Experimental results

[experimental] AlN (ceramic): heat capacity = 30.6 J/(mol K)
[experimental] Sn (white, 298 K): heat capacity = 27.2 J/(mol K)
[experimental] S (orthorhombic, 318 K): heat capacity = 21.9 J/(mol K)
[experimental] Au (298 K): heat capacity = 25.7 J/(mol K)
[experimental] CaSO4 (β, 298 K): heat capacity = 99 J/(mol K)
[experimental] SiO2 (amorphous, fused silica, 298 K): heat capacity = 44.4 J/(mol K)
[experimental] CdI2 (α (C6), 298 K): heat capacity = 77.53 J/(mol K)
[experimental] Mn (300 K): heat capacity = 26.4 J/(mol K)
[experimental] Ir (mean over 0 to 100 C, 273 to 373 K): heat capacity = 25.8 J/(mol K)
[experimental] Ge (listed as cv, 300 K): heat capacity = 24.7 J/(mol K)
[experimental] Ni (Fm-3m, fcc, mean over 0-100 C, 273 to 373 K): heat capacity = 26.5 J/(mol K)
[experimental] C (Fd-3m, diamond, type IIa, 300 K): heat capacity = 6.25 J/(mol K)
[experimental] SiC (α, 298 K): heat capacity = 26.8 J/(mol K)
[experimental] Sc (293 K): heat capacity = 25.05 J/(mol K)
[experimental] CaCO3 (298 K): heat capacity = 81.88 J/(mol K)
[experimental] FeCO3 (siderite, 298.15 K): heat capacity = 82.44 J/(mol K)
[experimental] Al (approximate, building-grade material): heat capacity = 23.2 J/(mol K)
[experimental] NH4Cl (solid, 298 K): heat capacity = 86.9 J/(mol K)
[experimental] Ti: heat capacity = 25.25 J/(mol K)
[experimental] CaMg(CO3)2 (dolomite, mean over range, 293 to 372 K): heat capacity = 171 J/(mol K)
[experimental] BN (F-43m, cubic (zincblende), 300 K): heat capacity = 16.28 J/(mol K)
[experimental] TlCl (291 K): heat capacity = 50 J/(mol K)
[experimental] Sn (interpolated between 293 and 323 K, 300 K): heat capacity = 27.1 J/(mol K)
[experimental] Zr (273 to 373 K): heat capacity = 24 J/(mol K)